Measured properties

Task: give the experimental result for Ni (approximate).
Answer: thermal conductivity 92 W/(m K)

Task: give the experimental result for Ca (Fm-3m, FCC, 298 K).
Answer: thermal conductivity 200 W/(m K)

Task: give the experimental result for Tl (superconducting state; typical value, depends on purity and specimen size, 1 K).
Answer: thermal conductivity 1200 W/(m K)

Q: What thermal conductivity has been measured for Si (nominal value, 300 K)?
A: 150 W/(m K).

Q: What thermal conductivity has been measured for Si (7.8e+14 carriers per cm³, n-type, oxygen-doped, 194 K)?
A: 270 W/(m K).

Q: What thermal conductivity has been measured for Cu8GeSe6 (323 to 673 K)?
A: 0.3 W/(m K).

Task: give the experimental result for Si3N4 (ceramic, hot pressed, 293 K).
Answer: thermal conductivity 32 W/(m K)

Task: give the experimental result for MgF2 (polycrystal, hot-pressed, 381 K).
Answer: thermal conductivity 12.98 W/(m K)